Values from experiment

By experiment, one obtains for Be (hexagonal, 298 K) a heat capacity of 16.45 J/(mol K).
By experiment, one obtains for SeO2 (P42/mbc, tetragonal, 298.15 K) a heat capacity of 58.1 J/(mol K).
By experiment, one obtains for Te (293 K) a heat capacity of 25.1 J/(mol K).
By experiment, one obtains for C (graphite, 300 K) a heat capacity of 8.6 J/(mol K).
By experiment, one obtains for Mo (Im-3m, A2, 273 to 373 K) a heat capacity of 24.5 J/(mol K).
By experiment, one obtains for C (Fd-3m, diamond, natural diamond) a heat capacity of 6.25 J/(mol K).
Measurements on SiC (ceramic, sintered, commercial) yield a heat capacity of 28 J/(mol K).
By experiment, one obtains for HfB2 (P6/mmm, AlB2 type) a heat capacity of 49.45 J/(mol K).
By experiment, one obtains for Li (293 to 373 K) a heat capacity of 23.9 J/(mol K).
By experiment, one obtains for CaCO3 (Pnma, aragonite, 298.15 K) a heat capacity of 81.75 J/(mol K).
By experiment, one obtains for Cr (mean over the range, 293 to 373 K) a heat capacity of 24.1 J/(mol K).
Measurements on FeCl3 (R-3, 298 K) yield a heat capacity of 96.6 J/(mol K).
By experiment, one obtains for Au (listed as c_v, 293 K) a heat capacity of 25.4 J/(mol K).
Measurements on Cu (fcc) yield a heat capacity of 24.48 J/(mol K).
By experiment, one obtains for MnO (manganosite, 300 K) a heat capacity of 43 J/(mol K).
By experiment, one obtains for NbB2 a heat capacity of 47.78 J/(mol K).
By experiment, one obtains for BaO (Fm-3m, rock-salt, 298 K) a heat capacity of 47.23 J/(mol K).
Measurements on Ir (at STP) yield a heat capacity of 25 J/(mol K).
Measurements on Sb (trigonal) yield a heat capacity of 25.23 J/(mol K).
Measurements on BN (P63/mmc, hexagonal (graphite-like), approximate, 300 K) yield a heat capacity of 20 J/(mol K).
Measurements on AlN (P63mc, ceramic, wurtzite, 298 K) yield a heat capacity of 31.2 J/(mol K).
Measurements on Al (approximate, at ordinary temperatures) yield a heat capacity of 24.6 J/(mol K).
By experiment, one obtains for Ce (mean over the range, 273 to 373 K) a heat capacity of 26.4 J/(mol K).
By experiment, one obtains for C (diamond, mean over 0 to 100 C, 273 to 373 K) a heat capacity of 6.25 J/(mol K).
By experiment, one obtains for CaAl2SiO6 (Ca-Al pyroxene, 298 K) a heat capacity of 165.7 J/(mol K).
Measurements on Na2S2O3(H2O)5 (solid) yield a heat capacity of 365 J/(mol K).
By experiment, one obtains for PbO2 (P42/mnm, plattnerite, 298.15 K) a heat capacity of 61.1 J/(mol K).
By experiment, one obtains for AgBr (298 K) a heat capacity of 52.4 J/(mol K).
By experiment, one obtains for CaCO3 (calcite, mean over range, 273 to 373 K) a heat capacity of 84 J/(mol K).
Measurements on NiTe1.5 (298.15 K) yield a heat capacity of 63.7 J/(mol K).
By experiment, one obtains for SiO2 (amorphous, vitreous silica aged at 1400 C, 293 K) a heat capacity of 43.8 J/(mol K).
Measurements on NaAlSi3O8 (high albite, 300 K) yield a heat capacity of 199.6 J/(mol K).